Experimental results

NbO (defective NaCl structure, for Nb) was studied experimentally, and its activation energy of diffusion equals 29.6 kcal/mol.
TiO1.06 (high-temperature form, defective NaCl structure, for Ti) was studied experimentally, and its activation energy of diffusion equals 63 kcal/mol.
TiC (for W, 2403 to 2573 K) was studied experimentally, and its activation energy of diffusion equals 115 kcal/mol.
Ag0.935Cd0.065 (tracer diffusion in homogeneous alloy; percentages taken as atomic, for Ag, 844 to 1181 K) was studied experimentally, and its activation energy of diffusion equals 42.6 kcal/mol.
ThO2 (Fm-3m, ceramic, fluorite, lattice diffusion, >98% dense, for U) was studied experimentally, and its activation energy of diffusion equals 76.4 kcal/mol.
As measured, Ag0.9851Pd0.0149 (for Ag, 988 to 1215 K) is found to have an activation energy of diffusion of 43.7 kcal/mol.
Cu (for S, 1073 to 1273 K) was studied experimentally, and its activation energy of diffusion equals 49.2 kcal/mol.
Al (polycrystal, for Zn, 678 to 927 K) was studied experimentally, and its activation energy of diffusion equals 30.9 kcal/mol.
KAlSi3O8 (orthoclase, natural orthoclase, Ar-40 diffusion, for Ar) was studied experimentally, and its activation energy of diffusion equals 43 kcal/mol.
CaAl2Si4O12(H2O)6 (chabazite, self-diffusion of zeolitic water, mean of several runs, for H2O) was studied experimentally, and its activation energy of diffusion equals 10.2 kcal/mol.
As measured, Ag0.9255Sn0.0745 (polycrystal, for Ag, 973 to 1123 K) is found to have an activation energy of diffusion of 37 kcal/mol.
UO2.004 (approximate value, approximate composition, for O) was studied experimentally, and its activation energy of diffusion equals 30 kcal/mol.